Reported measurements

TiN (ceramic, 298 K) | experimental | density 5.4 g/cm³
MnP4 (C2/c, monoclinic, eight-layer stacking variant, directly measured density) | experimental | density 4.09 g/cm³
FeS2 (Pa-3, pyrite, from specific gravity) | experimental | density 5 g/cm³
Hg (solid, 227 K) | experimental | density 14.259 g/cm³
EuSi2 | experimental | density 5.497 g/cm³
InI3 (monoclinic, 298 K) | experimental | density 4.69 g/cm³
Y3Al5O12 (garnet, Ce-doped) | experimental | density 4.57 g/cm³
Ce5Si3 | experimental | density 6.079 g/cm³